[experimental] Au: transverse speed of sound = 1.29 km/s
[experimental] CdSnAs2 (chalcopyrite): transverse speed of sound = 2.06 km/s
[experimental] SiO2 (quartz, isotropic medium value, 298 K): transverse speed of sound = 4.19 km/s
[experimental] MnP (polarised along c, along a, 296 K): transverse speed of sound = 4.27 km/s
[experimental] SiO2 (α-quartz, Y-cut, along [010]): transverse speed of sound = 3.92 km/s
[experimental] Al2O3 (polycrystal, 298 K): transverse speed of sound = 6.373 km/s
[experimental] Ca48Mg27Cu25 (amorphous): transverse speed of sound = 2.24 km/s
[experimental] KCl (isotropic average from single-crystal constants, 650 K): transverse speed of sound = 2 km/s
[experimental] Hf0.9Y0.2O2.1 (Fm-3m, fluorite, Hill average of measured single-crystal constants, 298 K): transverse speed of sound = 3.062 km/s
[experimental] Fe1.89Mg0.87Ca0.24Al2Si3O12 (Ia-3d, polycrystal, garnet, Hill average from single-crystal data): transverse speed of sound = 4.71 km/s
[experimental] CdTiO3 (perovskite, isotropic aggregate value): transverse speed of sound = 3.99 km/s
[experimental] CdTe (F-43m, zincblende, TA1 branch, along [110]): transverse speed of sound = 1.19 km/s
[experimental] SrO (Fm-3m, rock salt, Hill average from single-crystal constants, 298 K): transverse speed of sound = 3.435 km/s
[experimental] HIO3 (α, polarised along b, along a): transverse speed of sound = 1.84 km/s
[experimental] Fe (Im-3m, α, 298 K): transverse speed of sound = 3.24 km/s
[experimental] SrTiO3 (along [100], 293 K): transverse speed of sound = 4.91 km/s
[experimental] Na0.84Ca0.16Al1.16Si2.84O8 (plagioclase, displacement along [1-10], along [110]): transverse speed of sound = 3.72 km/s
[experimental] Mg0.8Fe0.2SiO3 (bronzite (orthopyroxene), displacement along [010], along [100]): transverse speed of sound = 4.812 km/s
[experimental] ZrSiO4 (I41/amd, zircon, Hill average from single-crystal elastic constants, 298 K): transverse speed of sound = 4.828 km/s
[experimental] Al2O3 (corundum): transverse speed of sound = 6.67 km/s
[experimental] Na0.42Ca0.58Al1.58Si2.42O8 (plagioclase, displacement along [001], along [100]): transverse speed of sound = 3.59 km/s
[experimental] Mg2SiO4 (forsterite, displacement along [010], along [100]): transverse speed of sound = 5.008 km/s
[experimental] CaAl2Si2O8 (anorthite, fastest shear wave, along [011]): transverse speed of sound = 4.96 km/s
[experimental] Mg60Cu25Gd15 (amorphous): transverse speed of sound = 2.171 km/s